Reported measurements

When FePO4(H2O)4 (298 K) is measured, the formation enthalpy is -579 kcal/mol.
When AuCl3 (298 K) is measured, the formation enthalpy is -28 kcal/mol.
Researchers measured HoH2 (298 K) and found that its formation enthalpy is -52 kcal/mol.
Researchers measured BaBr2(H2O) (298 K) and found that its formation enthalpy is -255 kcal/mol.
When Tb2(SO4)3(H2O)8 is measured, the formation enthalpy is -1520 kcal/mol.
When Na3Hg2 is measured, the formation enthalpy is -22 kcal/mol.
Researchers measured CoF3 (298 K) and found that its formation enthalpy is -187 kcal/mol.
Researchers measured (NH4)2SiF6 (298 K) and found that its formation enthalpy is -630 kcal/mol.
Researchers measured HfCl3 (298 K) and found that its formation enthalpy is -195 kcal/mol.
Researchers measured PbBr2 (298 K) and found that its formation enthalpy is -67 kcal/mol.
When ZnCO3 (298 K) is measured, the formation enthalpy is -196 kcal/mol.
Researchers measured Cr2O3 (R-3c, corundum, 298 K) and found that its formation enthalpy is -273 kcal/mol.
When ZnSO4 (298 K) is measured, the formation enthalpy is -230 kcal/mol.
When MgSO4(H2O) (298 K) is measured, the formation enthalpy is -383 kcal/mol.
When BaN6 is measured, the formation enthalpy is -5.3 kcal/mol.
When K2B4O7 (polycrystal, 298 K) is measured, the formation enthalpy is -797 kcal/mol.